Cs4Th(NCS)8 (at 589 nm, middle principal value) | measured | refractive index 1.699